Reported measurements

## Th2Fe14B (average over Fe sites, extrapolated from higher temperatures, for Fe, 4.2 K)
Measured results
hyperfine field: 31 T

## Pr2Fe14B (16k1 site, for Fe, 298 K)
Measured results
hyperfine field: 28 T

## Ni0.9Zn0.1Fe2O4 (spinel, octahedral B site, for Fe)
Measured results
hyperfine field: 54 T

## SmCrO3 (distorted perovskite, for Sm, 1.3 K)
Measured results
hyperfine field: 228 T

## Fe (at dilute substitutional implanted 181Hf (181Ta) impurity, not at Fe nuclei; magnitude only, for Ta)
Measured results
hyperfine field: 61 T

## Mn0.5Mg0.75Fe1.75O4 (polycrystal, larger-field, stronger of two overlapping sextets; approximate composition, for Fe, 293 K)
Measured results
hyperfine field: 45 T

## Fe (dilute impurity in iron host, for Ba)
Measured results
hyperfine field: 8.5 T

## Ca0.5La0.5FeO2.744 (powder, perovskite, tetrahedral Fe3+, S=5/2, for Fe)
Measured results
hyperfine field: 43 T